{"formula": "Ag3SbS3 (R3c, pyrargyrite)", "source": "lab-measured", "elastic constant C44 [GPa]": 11.6}
{"formula": "TiO2 (tetragonal, 4/mmm)", "source": "lab-measured", "elastic constant C44 [GPa]": 124}
{"formula": "ZnO (P63mc, wurtzite)", "source": "lab-measured", "elastic constant C44 [GPa]": 38}
{"formula": "Ni (293 K)", "source": "lab-measured", "elastic constant C44 [GPa]": 124.7}
{"formula": "KBr (773 K)", "source": "lab-measured", "elastic constant C44 [GPa]": 4.4}
{"formula": "Y3Al5O12 (cubic)", "source": "lab-measured", "elastic constant C44 [GPa]": 115}